Reported measurements

- La1.5Sr0.5Ca0.7Y0.3Cu2O6 (I4/mmm, ceramic, 326 structure, tetragonal, zero resistance, nominal composition, O2-HIP annealed): superconducting temperature (measured) 24 K
- NbSn2 (orthorhombic): superconducting temperature (measured) 2.68 K
- La1.88Sr0.12CuO4 (zero field): superconducting temperature (measured) 34 K
- ZrNi2Ga (Heusler): superconducting temperature (measured) 2.83 K
- W (film, film 2e-5 cm thick, condensed at low temperature): superconducting temperature (measured) 4.1 K
- Nb3Al: superconducting temperature (measured) 19.3 K
- YRu1.1Sn3.1 (face-centered-cubic phase III, onset): superconducting temperature (measured) 1.3 K
- Ta0.35Nb0.35Zr0.15Ti0.15 (bcc): superconducting temperature (measured) 8 K
- Rb2CsC60 (fcc): superconducting temperature (measured) 31.3 K
- As3Pd5: superconducting temperature (measured) 1.9 K
- KFe2Se2 (approximate, nominal composition): superconducting temperature (measured) 30 K
- Pd0.165Sb0.835 (Pm-3m, simple cubic, metastable phase): superconducting temperature (measured) 4.9 K
- SmBa2Cu3O6.9 (approximate, nominal value for the series, oxygen content about 6.9): superconducting temperature (measured) 92 K
- YBa2Cu3O7 (film, orthorhombic perovskite (123), on stabilised ZrO2 substrate, oxygen content about 7): superconducting temperature (measured) 85 K
- UBe13 (H-type sample, approximate): superconducting temperature (measured) 0.9 K
- Bi (film, maximum reported for thin films): superconducting temperature (measured) 8 K
- Ga (bulk, at one atmosphere): superconducting temperature (measured) 1.08 K
- AsPd2 (low-temperature phase, hexagonal): superconducting temperature (measured) 0.6 K
- Ag4Ge (hexagonal close-packed): superconducting temperature (measured) 0.85 K
- LaFeAsO0.93F0.07 (resistive midpoint): superconducting temperature (measured) 24 K
- Nd2CuO3.7F0.3 (polycrystal): superconducting temperature (measured) 19 K
- CsC4 (synthesized under high pressure): superconducting temperature (measured) 6 K
- Nb3Ge (Pm-3n, A15): superconducting temperature (measured) 22.5 K
- HoNi2B2C: superconducting temperature (measured) 8 K